Laboratory data

Measurements on PbZr0.6Ti0.4O3 (ceramic) yield a piezoelectric coefficient d33 of 117 pC/N.